{"formula": "UGeTe (I4/mmm, powder, UGeTe type, susceptibility deviates from Curie-Weiss law, for U)", "source": "measured", "effective paramagnetic moment [μB]": 2.8}
{"formula": "CePdSn (Curie-Weiss fit 50-300 K, for Ce)", "source": "measured", "effective paramagnetic moment [μB]": 2.7}
{"formula": "PuAs (Fm-3m, NaCl type, for Pu)", "source": "measured", "effective paramagnetic moment [μB]": 0.97}
{"formula": "NdRu4Sb12 (Im-3, filled skutterudite, low-temperature Curie-Weiss fit below 50 K, for Nd)", "source": "measured", "effective paramagnetic moment [μB]": 2.3}
{"formula": "GdPd (Cmcm, CrB type, for Gd)", "source": "measured", "effective paramagnetic moment [μB]": 8.3}
{"formula": "Na2TbO3 (for Tb)", "source": "measured", "effective paramagnetic moment [μB]": 7.8}
{"formula": "MoBr3 (effective moment at this temperature, antiferromagnetic compound, not Curie-Weiss fit, for Mo, 90 K)", "source": "measured", "effective paramagnetic moment [μB]": 0.39}
{"formula": "Dy (for Dy, 250 to 430 K)", "source": "measured", "effective paramagnetic moment [μB]": 11}